formula	unit cell (experimental)
Mg2SiO4 (forsterite)	a = 4.76 Å, b = 10.21 Å, c = 5.98 Å
Pt3Pb2Se2 (orthorhombic)	a = 8.98 Å, b = 12.31 Å, c = 5.53 Å
NbB (orthorhombic)	b = 8.72 Å
Zn2TiO4 (Fd-3m, β, cubic spinel)	a = 8.47 Å